SiC (4H, Z1/2 centre, (2-/0) transition, negative-U, for C vacancy) by measurement -> defect level below the conduction band 0.63 eV
SiC (10H, donor, thermal ionization energy at nitrogen concentration about 3e18 cm-3, for N) by measurement -> defect level below the conduction band 0.035 eV
GaN (for Fe) by measurement -> defect level below the conduction band 0.5 eV
Si (-/2- transition, hydrogenated Ag-doped p-Si, for Ag-H complex (AgH1)) by measurement -> defect level below the conduction band 0.09 eV